Experimental results

| composition | cohesive energy [kJ/mol], experimental |
|---|---|
| Mn (sublimation enthalpy to atoms) | 283.3 |